Experiments find that Si3N4 (amorphous, film, approximate value, 298 K) has a nanoindentation hardness of 21 GPa.

Experiments find that Si (substrate wafer) has a nanoindentation hardness of 9.9 GPa.

Experiments find that Cr2(O0.97N0.03)3 (R-3c, film, corundum, cathodic vacuum arc deposited coating) has a nanoindentation hardness of 28 GPa.

Experiment gives SiO2 (quartz, grains in sandstone, orientation unknown, mean of fitted distribution peak, 298 K) a nanoindentation hardness of 16 GPa.

Experiments find that Ca10(PO4)6(OH)2 (film, hydroxyapatite, RF-sputtered (002)-textured coating under 800 nm thick on etched Ti, 2.5 mN load) has a nanoindentation hardness of 15 GPa.

Experiment gives Si (film, undoped LPCVD polysilicon, 50 nm indentation depth) a nanoindentation hardness of 12 GPa.

Experiment gives C (amorphous, film, diamond-like carbon, sputtered at room temperature, 300 W, on Al) a nanoindentation hardness of 18 GPa.

Experiment gives Cr0.52Al0.48N (film) a nanoindentation hardness of 22 GPa.

Experiment gives CrN (film, fcc, 298 K) a nanoindentation hardness of 17 GPa.

Experiment gives Ce0.45Nd0.45Fe3.5Co0.5Sb12 (filled skutterudite, p-type) a nanoindentation hardness of 5.6 GPa.

Experiment gives Cr0.57Al0.43N (Fm-3m, film, B1 NaCl type, sputtered 600 nm film on Si(100), nanocrystalline) a nanoindentation hardness of 23 GPa.